Reported measurements

| formula | refractive index, experimental |
|---|---|
| MnAl6Si4O17(OH)2 (P21/m, at 589 nm, davreuxite, greatest principal value) | 1.7 |
| Mn3Al2(SiO4)3 (at 589 nm, spessartine garnet) | 1.8 |
| Na2ZrSi6O15(H2O)3 (at 589 nm, elpidite, middle principal value) | 1.6 |
| CaSi2La2O8 (at 589 nm, along c) | 1.9 |
| SiO2 (at 2000 nm, quartz, in the basal plane) | 1.5 |
| KAlSi3O8 (at 589 nm, orthoclase, single listed index) | 1.5 |
| Ge (approximate, in the infrared) | 4 |
| TiO2 (Pbca, brookite) | 2.6 |
| FeCO3 (R-3c, at 589 nm, siderite, natural crystal, about 1% MnO, in the basal plane) | 1.9 |
| K2H(IO3)2Cl (at 530 nm, along c, 298 K) | 1.8 |
| SiO2 (at 4000 nm, α-quartz, in the basal plane, 298 K) | 1.5 |
| Ba0.25Sr0.75Nb2O6 (along c) | 2.3 |